Reported measurements

When CuSCN (Pbca, orthorhombic) is measured, the density is 2.98 g/cm³.
When FeSO4(H2O)7 is measured, the density is 1.88 g/cm³.
Researchers measured Tc5Si3 and found that its density is 8.968 g/cm³.
Researchers measured Li2PtF6 (P21/c, Na2SnF6 type) and found that its density is 5.33 g/cm³.
Researchers measured MgTe (P63mc, wurtzite, calculated (X-ray) density) and found that its density is 3.86 g/cm³.
Researchers measured AgNO3 (given as specific gravity) and found that its density is 4.352 g/cm³.
When Ca6Ba(SiO4)2(SO4)2O (gazeevite, calculated from X-ray cell) is measured, the density is 3.39 g/cm³.
Researchers measured CuSiO3(H2O) (R-3, dioptase, specific gravity) and found that its density is 3.31 g/cm³.
When MnS (cubic, 298 K) is measured, the density is 3.99 g/cm³.
Researchers measured Dy6Si2.5S14 (Dy6Ge2.5S14 type, X-ray density) and found that its density is 5.28 g/cm³.
Researchers measured OsO4 (monoclinic) and found that its density is 4.91 g/cm³.
When CaMnMg2Fe2(PO4)4(OH)2(H2O)8 (jahnsite) is measured, the density is 2.71 g/cm³.
Researchers measured LaCl3 (Ce-doped) and found that its density is 3.79 g/cm³.
Researchers measured VB2 (hexagonal) and found that its density is 5.06 g/cm³.
When Nb (Im-3m, bcc) is measured, the density is 8.56 g/cm³.
When Nd (Im-3m, β (bcc), high-temperature phase, stable above 868 C) is measured, the density is 6.8 g/cm³.
When S (prismatic (monoclinic), 273 K) is measured, the density is 1.97 g/cm³.
When PbO (Pca21, massicot, orthorhombic) is measured, the density is 9.6 g/cm³.
When RbInSnSe4 (monoclinic, X-ray density) is measured, the density is 4.589 g/cm³.
Researchers measured ZnS (α, hexagonal, theoretical density) and found that its density is 4.09 g/cm³.
Researchers measured NaAlSi3O8 (albite, mineral, up to 10% anorthite) and found that its density is 2.62 g/cm³.
When LiCl (Fm-3m, rock-salt) is measured, the density is 2.07 g/cm³.
Researchers measured LiAlPO4F (P-1, amblygonite, measured specific gravity, natural mineral) and found that its density is 3.11 g/cm³.
When K2CuCl4(H2O)2 (P42/mnm, mitscherlichite) is measured, the density is 2.41 g/cm³.
Researchers measured Na3(NO3)(SO4)(H2O) (P21/m, darapskite) and found that its density is 2.202 g/cm³.
Researchers measured Na8Al6Si6O24(OH)2(H2O)2 (P63, hydroxycancrinite) and found that its density is 2.32 g/cm³.
Researchers measured SiO2 (low quartz (α), 293 K) and found that its density is 2.651 g/cm³.
Researchers measured MgCO3 (R-3c, magnesite, natural sample, probably slightly iron-bearing) and found that its density is 3.031 g/cm³.
When K2Se3 (Cmc21, directly measured, not X-ray density) is measured, the density is 3.31 g/cm³.
Researchers measured Mg(NO3)2(H2O)6 and found that its density is 1.63 g/cm³.
When PbSe (theoretical (fully dense) density) is measured, the density is 8.27 g/cm³.
When SnO2 (288 to 298 K) is measured, the density is 7 g/cm³.